Laboratory data

| formula | mean surface energy [J/m²], experimental |
|---|---|
| TiO2 (P42/mnm, rutile) | 2.2 |
| NbC (1823 K) | 2.3 |
| Al2O3 (1370 K) | 1.5 |